Measured properties

| compound | unit cell, experimental |
|---|---|
| Pb2Bi6Te11 (trigonal) | c = 113.37 Å |
| Li6.4Cd4.8Sn4Se16 (orthorhombic, 153 K) | a = 14.4 Å, b = 8.399 Å, c = 6.787 Å |
| CsCuFeS2 (I4/mmm) | a = 3.942 Å, c = 14.238 Å |
| Ti2O3 (R-3c, corundum type) | a = 5.148 Å, c = 13.63 Å |
| Ti2O3 (interpolated to stoichiometric composition, 298 K) | a = 5.148 Å, c = 13.636 Å |
| TaSi2 (hexagonal) | c = 6.567 Å |
| GaCl3 (GaCl3 type, triclinic) | a = 6.94 Å, b = 6.84 Å, c = 6.82 Å |
| Cu2BaSnSe4 (orthorhombic) | c = 6.728 Å |
| MnTl2GeTe4 (tetragonal) | a = 8.399 Å, c = 6.963 Å |
| Yb (Im-3m, bcc, high-temperature phase, above the fcc-bcc transition) | a = 4.44 Å |
| NaSb(OH)6 (P42/n, mopungite) | a = 7.994 Å, c = 7.859 Å |
| CsClO4 (H0_5 type (cubic), 513 K) | a = 7.99 Å |
| Al(SO4)F(H2O)5 (khademite) | a = 11.181 Å, b = 13.048 Å, c = 10.885 Å |
| ZrSiTe (P4/nmm, PbFCl type) | a = 3.69 Å, c = 9.56 Å |
| Fe4N (cubic) | a = 3.803 Å |
| As14Pt72Tl14 (P4/mmm, powder, TlAsPd5 type) | a = 4.009 Å, c = 7.161 Å |
| Cu2Se (monoclinic) | a = 14.087 Å, b = 20.481 Å, c = 4.145 Å |
| Hg3S2I2 (orthorhombic) | b = 18.703 Å |
| Co(H2O)6SiF6 (J6_1 type) | a = 9.33 Å, c = 9.72 Å |
| FeSO4(H2O) (szomolnokite) | a = 7.62 Å, c = 7.12 Å |
| WOCl3Br | a = 8.52 Å, c = 3.98 Å |
| Tl5.6As15S25.3 (imhofite) | a = 8.755 Å, b = 24.425 Å, c = 5.739 Å |
| W (Pm-3n, β (A15), unstable phase) | a = 5.04 Å |
| NbF4 (I4/mmm, tetragonal) | a = 4.082 Å, c = 8.161 Å |
| In2S3 (I41/amd, β, tetragonal) | a = 7.618 Å |
| Ge (Ia-3, BC8, metastable, recovered from high pressure, 298 K) | a = 6.932 Å |
| F (Pm-3n, β, cP16, solid F2, below -219.67 C) | a = 6.67 Å |
| GeSe0.775Te0.225 (hexagonal, 474 K) | a = 3.818 Å, c = 15.63 Å |
| Ag2Te (cubic (II), 523 K) | a = 6.585 Å |
| CuZn (bcc-type, more or less ordered) | a = 2.95 Å |
| Mn4Gd6(SiO4)6(OH)2 (P63/m, apatite) | a = 9.38 Å, c = 6.78 Å |
| Mn (β-Mn (A13)) | a = 6.31 Å |